Laboratory data

KAlSi3O8 (orthoclase, average refractive index) by measurement -> refractive index 1.5
Na2Mg2Si6O15 (at 589 nm, greatest principal value) by measurement -> refractive index 1.5
P (at 589 nm, yellow, 298 K) by measurement -> refractive index 2.1
Na2HPO4(H2O)7 (at 589 nm, single value listed) by measurement -> refractive index 1.4